Experimental results

| compound | melting point [°C], lab-measured |
|---|---|
| Pu2O3 (in helium) | 2080 |
| NaBO3(H2O)4 (triclinic, incongruent, dissolves in own hydration water) | 63 |
| NbC | 3400 |
| CsBi3Cl10 | 198 |
| Th0.9Ge2 (Cmmm, orthorhombic) | 1600 |
| RbH2PO4 | 283 |
| Te (rhombohedral) | 450 |
| Y2O3 | 2430 |
| NiAl2O4 (Fd-3m, spinel) | 2020 |
| InP (F-43m, zincblende, under about 18 atm vapour pressure) | 1070 |
| Cl2O7 (solid) | -91 |
| ZrCr2 | 1680 |
| Ag2S | 850 |
| Na2HPO4(H2O)7 (incongruent) | 48 |
| ThO2 (Fm-3m, fluorite, approximate) | 3300 |
| ZnAs2 | 768 |